Reported measurements

composition	unit cell (measured)
InN (F-43m, film, zincblende)	a = 5.01 Å
LaScS3 (YScS3 type, Pna21)	a = 7.18 Å, b = 6.53 Å, c = 9.6 Å
K0.95Li0.05Ta0.59Nb0.41O3 (Pm-3m, cubic perovskite, 298 K)	a = 3.98 Å
La2S3 (α)	c = 15.95 Å
Ga15Pu2	a = 6.21 Å, c = 8.33 Å
CdTiO3 (orthorhombic perovskite)	a = 5.35 Å, b = 5.42 Å, c = 7.62 Å
CeNH4P4O12 (monoclinic, PrNH4P4O12 type)	a = 7.93 Å, b = 12.63 Å, c = 10.7 Å
Ba0.66Sn2.68Ga1.32O8 (hollandite, monoclinic, unique axis c)	a = 10.45 Å, b = 10.11 Å, c = 3.13 Å
FeAl3 (orthorhombic)	b = 15.49 Å, c = 8.1 Å
Ge2N2O	a = 9.31 Å, b = 5.75 Å, c = 5.11 Å
Al (powder, low precision, from single 200 ring radius)	a = 4.07 Å
Na0.25K0.45Ba3Bi4O12 (Im-3m, A-site ordered double perovskite)	a = 8.55 Å
Er5Si3 (P63/mcm, Mn5Si3 type)	c = 6.22 Å
Al4Si4O10(OH)8 (kaolinite)	a = 5.15 Å, b = 8.95 Å, c = 7.34 Å
Li2CrO4 (R-3, phenacite structure)	a = 14.01 Å, c = 9.4 Å
FeNb3Se10	a = 9.23 Å